Reported measurements

## Ag (99.99 wt% min purity)
Measured results
density: 10490 kg/m³

## UO2 (theoretical density, 298 K)
Measured results
density: 10980 kg/m³

## Lu (polycrystal, 100 K)
Measured results
density: 9840 kg/m³

## Sc (273 K)
Measured results
density: 2989 kg/m³

## Zr (hcp)
Measured results
density: 6506 kg/m³